Reported measurements

compound	refractive index (measured)
InAs (at 1000 nm)	3.63
Al0.804Ga0.196As (at 590.4 nm, pseudo-optical function, no surface overlayer correction)	3.322
CaF2 (at 589 nm, cubic, 298 K)	1.4338
RbBr (at 589.3 nm)	1.55
LiF (at 656 nm, 293 K)	1.3908
Na1.34K1.58Mg1.10Fe0.02Al5.04Si30.93O72(H2O)18.66 (at 589 nm, ferrierite, natural sample, analysed composition, middle principal value)	1.484
Ge4SbTe5 (amorphous, film, at 650 nm)	3.8
NaF (Fm-3m, at 589 nm, NaCl structure, 298 K)	1.3258
KB5O8(H2O)4 (at 217 nm, least principal value)	1.4969
NaAl(CO3)(OH)2 (at 589 nm, dawsonite, middle principal value)	1.537
TiO2 (Pbca, brookite)	2.58
Cs2Cu(SO4)2(H2O)6 (at 589 nm, Tutton's salt, least principal value)	1.5048
CsBr (at 404.7 nm, 300 K)	1.7334
Ca2B5O8(OH)2Cl (at 589 nm, hilgardite, middle principal value)	1.636
Eu2O3 (film, at 500 nm)	1.95
Mn3B7O13Cl (at 589 nm, middle principal value)	1.737
CaAl2Si2O8 (at 589 nm, anorthite, greatest principal value)	1.588
Zn2(AsO4)(OH) (at 589 nm, adamite, natural crystal from Mapimi; indices vary with composition, greatest principal value)	1.763
Fe3(PO4)2(OH)2 (at 589 nm, barbosalite, greatest principal value)	1.835
TiO2 (film, at 600 nm, evaporated layer)	2.75
KAlSi3O8 (at 589 nm, adularia, natural, Or90.5Ab8.3An1.2, greatest principal value)	1.5245
Mn4AsO4(OH)5 (at 589 nm, greatest principal value)	1.761
LiNbO3	2.23
KAlSi3O8 (at 589 nm, sanidine, least principal value)	1.522
InN (600-800 nm, uncertainty 0.3)	2.9
InP (at 10000 nm, 297 K)	3.05
CaF2 (wavelength not stated; infrared window material)	1.43
Pt(NH3)2Cl2 (isomer with NH3 trans to NH3, greatest principal value)	1.85
CuBr (printed as n_e)	2.12
BaO (at 589.3 nm, 293 K)	1.98
Al2O3 (at 4000 nm, sapphire, in the basal plane)	1.677
(NH4)3RhCl6(H2O) (at 589 nm, least principal value)	1.74